According to lab measurements, Na2Al2Si3O10(H2O)2 (natrolite) has a unit cell of a = 18.325 Å, b = 18.653 Å, c = 6.601 Å.